Values from experiment

Experiment gives CuAl2O4 (Fd-3m, spinel) a density of 4.625 g/cm³.